[experimental] Fe (at 400 nm, mean of natural iron samples, polished section): reflectance = 50 %
[experimental] Cr (Im-3m, at 1000 nm, bcc): reflectance = 63 %
[experimental] Pd9Te4 (P21/c, at 580 nm, telluropalladinite, polished section): reflectance = 53 %
[experimental] MnS (Fm-3m, at 700 nm, alabandite): reflectance = 21 %
[experimental] AlN (at 13300 nm, reststrahlen peak maximum, 298 K): reflectance = 94 %
[experimental] Ag3AuSe2 (at 460 nm, fischesserite, Rmin, average of two): reflectance = 30 %
[experimental] FeS2 (pyrite, visible white light, no single wavelength): reflectance = 54 %
[experimental] Au (film, at 2000 nm, normal incidence, mirror coating): reflectance = 99 %
[experimental] Rh (film, at 10000 nm, fresh vacuum-evaporated surface): reflectance = 96 %
[experimental] MgAl2O4 (at 650 nm, spinel, natural mineral): reflectance = 6.7 %
[experimental] Pt (at 680 nm): reflectance = 68 %
[experimental] Se (at 2000 nm, crystalline): reflectance = 28 %
[experimental] CaSO4 (at 10000 nm, anhydrite): reflectance = 10 %
[experimental] Al (at 260 nm): reflectance = 92 %
[experimental] PbS (Fm-3m, at 470 nm, galena, natural mineral, polished section): reflectance = 48 %
[experimental] PbS (Fm-3m, at 546 nm, galena): reflectance = 41 %